{"formula": "Ho0.81Lu0.19 (low temperature, in 37.2 kOe applied field, for Ho)", "source": "measured", "hyperfine field [kOe]": 6824}
{"formula": "Fe3B7O13Br (trigonal boracite, site C, for Fe, 17.5 K)", "source": "measured", "hyperfine field [kOe]": 22.9}
{"formula": "Fe2.5Cr0.5O4 (Fd-3m, spinel, octahedral Fe2.5+, for Fe, 298 K)", "source": "measured", "hyperfine field [kOe]": 431}
{"formula": "MnBi (low-temperature phase (LTP), for Mn, 0 K)", "source": "measured", "hyperfine field [kOe]": 224.5}
{"formula": "Zn0.5Ni0.5Fe2O4 (Fd-3m, ceramic, spinel, octahedral B site, for Fe, 79 K)", "source": "measured", "hyperfine field [kOe]": 506}
{"formula": "FeOOH (γ (lepidocrocite), for Fe, 4.2 K)", "source": "measured", "hyperfine field [kOe]": 460}
{"formula": "CuFe2S3 (cubanite, for Fe, 300 K)", "source": "measured", "hyperfine field [kOe]": 333}
{"formula": "Fe2.5Cr0.5O4 (Fd-3m, spinel, tetrahedral Fe3+, for Fe, 298 K)", "source": "measured", "hyperfine field [kOe]": 482}